Values from experiment

## PbMg0.2333Nb0.4667Ti0.3O3 (commercial PMN-30PT)
Experimental results
ferroelectric Curie temperature: 130 °C

## BaBi8Ti7O27
Experimental results
ferroelectric Curie temperature: 490 °C

## Bi4Ti2.95(Mg0.3333Nb0.6667)0.05O12 (ceramic)
Experimental results
ferroelectric Curie temperature: 685 °C

## BaTiO3 (ceramic, 1.0 wt% Er additive)
Experimental results
ferroelectric Curie temperature: 128 °C